When Mg(OH)2 (Mg 2p, for Mg) is measured, the core-level binding energy is 50.3 eV.
When Al2SiO5 (Pnma, sillimanite, Al 2p, tetrahedral Al site, for Al) is measured, the core-level binding energy is 74 eV.
When FeGa2O4 (Ga 2p3/2, for Ga) is measured, the core-level binding energy is 1117.2 eV.
Researchers measured Mo2C (3d5/2, for Mo) and found that its core-level binding energy is 228 eV.
When C3N4 (powder, graphitic, N 1s, C-N=C nitrogen, adventitious C 1s at 284.62 eV, for N) is measured, the core-level binding energy is 398.31 eV.
Researchers measured Sn (4s, for Sn) and found that its core-level binding energy is 136.5 eV.
Researchers measured C (amorphous, film, ta-C, 1s, peak centre, doped with 3.51 at% B, for C) and found that its core-level binding energy is 284.53 eV.
When NaPO3 (2p, for P) is measured, the core-level binding energy is 134.7 eV.
When Sm (4p1/2, for Sm) is measured, the core-level binding energy is 267 eV.
Researchers measured Li1.2Mn0.54Ni0.13Co0.13O2 (layered, 2p3/2, Ni2+, for Ni) and found that its core-level binding energy is 854.3 eV.
When La0.80Sr0.20CrO3 (1s, C 1s at 284.8 eV, for O) is measured, the core-level binding energy is 529.4 eV.
When Pd0.402Ag0.598 (3p1/2, for Ag) is measured, the core-level binding energy is 603.2 eV.
Researchers measured Bi2O3 (film, 4f7/2, plasma-sprayed coating on wood, for Bi) and found that its core-level binding energy is 158.7 eV.
Researchers measured CoSe2 (powder, cubic, 2p3/2, overall peak before deconvolution, for Co) and found that its core-level binding energy is 778.7 eV.
When Cr2O3 (α, Cr 2p3/2, for Cr) is measured, the core-level binding energy is 576.3 eV.
When Tb (4d, doublet not resolved, for Tb) is measured, the core-level binding energy is 148 eV.